Experimental results

compound & method & unit cell \\
\hline
Pt2Ca (Fd-3m, Cu2Mg type) & experiment & a = 7.598 Å \\
CoI2 (P-3m1, CdI2 type (C6)) & experiment & a = 3.97 Å, c = 6.66 Å \\
MgAu (Pm-3m, CsCl type) & experiment & a = 3.27 Å \\
PdH0.61 (β, minimum hydrogen content of β-phase, 298 K) & experiment & a = 4.025 Å \\
CsIO3 (Pm-3m, cubic) & experiment & a = 4.674 Å \\
MnNi0.5V1.5O4 (Fd-3m, spinel) & experiment & a = 8.487 Å \\
CeB6 (Pm-3m, D2_1) & experiment & a = 4.137 Å \\
AlPO4 (powder, AlPO-8 (AET framework)) & experiment & a = 33.29 Å, b = 14.704 Å, c = 8.386 Å \\
Cu11.75Sn0.25Sb4S13 (cubic) & experiment & a = 10.347 Å \\
Mn2Tb (Fd-3m, C15 Cu2Mg type) & experiment & a = 7.62 Å \\
Cu3B7O13I (F-43c, cubic boracite) & experiment & a = 12.02 Å \\
Ti2.45S4 (P63mc, 4-layer hexagonal) & experiment & a = 3.42 Å, c = 11.444 Å \\
Cu2GeTe3 (tetragonal, cell with c/a near 2) & experiment & a = 5.956 Å, c = 11.852 Å \\
SrMn0.5Sb0.5O3 (tetragonal distorted perovskite) & experiment & a = 7.86 Å, c = 8.08 Å \\
Li1.16Ni0.42Mn0.42O2 (powder, layered) & experiment & a = 2.87 Å, c = 14.255 Å \\
Fe4(P4O12)3 (I-43d, cubic, Al4(P4O12)3 type) & experiment & a = 14.013 Å \\